Experimental results

When Li3AlAs2 (orthorhombic, calculated from lattice parameters) is measured, the density is 3.048 g/cm³. When BeAl2O4 (chrysoberyl, natural gem, 298 K) is measured, the density is 3.73 g/cm³. Researchers measured Ca3(AsO4)2(H2O)10 (P-1, triclinic) and found that its density is 2.38 g/cm³. When TbSBr (P21/c, monoclinic) is measured, the density is 5.79 g/cm³. When KNO3 (293 to 298 K) is measured, the density is 2.11 g/cm³. Researchers measured S (monoclinic, 298 K) and found that its density is 1.94 g/cm³. Researchers measured B4C (hexagonal, theoretical density) and found that its density is 2.515 g/cm³. When Sb2O3 (one of two listed values) is measured, the density is 5.76 g/cm³.